Reported measurements

formula, source, unit cell
"NH4MnCl3 (Pm-3m, cubic perovskite, 298 K)", lab-measured, a = 5.043 Å
"Sr9Fe(PO4)7 (powder, whitlockite-related)", lab-measured, "a = 14.497 Å, b = 10.601 Å, c = 17.963 Å"
"Dy2GeO5 (monoclinic, unique axis c setting)", lab-measured, "a = 14.96 Å, b = 10.62 Å, c = 6.88 Å"
"Ca0.98Gd0.02Bi4Ti4O15 (ceramic, orthorhombic A21am, 0.2 wt% MnCO3 added, 298 K)", lab-measured, "a = 5.426 Å, b = 5.409 Å, c = 40.71 Å"
Ni6MnO8 (Fm-3m), lab-measured, a = 8.312 Å
"Fe7S8 (powder, hexagonal pseudocell, quenched from 325 C, disordered vacancies)", lab-measured, "a = 3.447 Å, c = 5.747 Å"
"TaB2 (P6/mmm, hexagonal)", lab-measured, "a = 3.088 Å, c = 3.226 Å"
Lu2SiO5 (monoclinic C2/c), lab-measured, "a = 10.255 Å, b = 6.646 Å, c = 12.363 Å"
"Pd2Hf0.75Y0.25Al (polycrystal, Heusler)", lab-measured, a = 6.393 Å
"Co3Sn2S2 (rhombohedral, 180 K)", lab-measured, a = 5.361 Å
"Ca4.97Mg0.03(PO4)3OH (powder, apatite, 0.14 wt% Mg, may contain lattice water)", lab-measured, "a = 9.423 Å, c = 6.876 Å"
"Nb6Co16Si7 (Fm-3m, Th6Mn23 type (G phase))", lab-measured, a = 11.251 Å